composition & method & unit cell \\
\hline
LaSb (rock-salt) & experiment & a = 6.488 Å \\
Ni(NH3)4(NO2)2 (trans, monoclinic, 295 K) & experiment & a = 10.628 Å, b = 6.887 Å, c = 5.974 Å \\
SmO (powder, fcc, recovered from high-pressure synthesis, exact stoichiometry not established) & experiment & a = 4.943 Å \\
CaB2U2O10 (monoclinic) & experiment & a = 16.512 Å, b = 8.169 Å, c = 6.582 Å \\
Ta4AlC3 (β, 413 MAX phase) & experiment & a = 3.09 Å, c = 23.71 Å \\
HgI2 (P42/nmc, red, tetragonal (C13)) & experiment & a = 4.357 Å \\
Ba4Zn2Fe36O60 (U-type) & experiment & a = 5.88 Å, c = 113.2 Å \\
FeZn7 (δ1) & experiment & a = 12.86 Å, c = 57.6 Å \\
GdCrO3 (orthorhombic) & experiment & a = 5.312 Å, b = 5.514 Å, c = 7.611 Å \\
NpMo6Se8 (R-3, rhombohedral, hexagonal axes) & experiment & a = 9.45 Å, c = 11.91 Å \\
K2SiF6 (Fm-3m, hieratite) & experiment & a = 8.133 Å \\
Fe2B(PO4)3 (trigonal) & experiment & a = 8.027 Å, c = 7.402 Å \\
BeTe (F-43m, zincblende) & experiment & a = 5.63 Å \\
Mg24Er5 (I-43m, αMn type) & experiment & a = 11.224 Å \\
LiV2O4 (Fd-3m, spinel) & experiment & a = 8.22 Å \\
GaN (P63mc, wurtzite) & experiment & a = 3.188 Å, c = 5.184 Å \\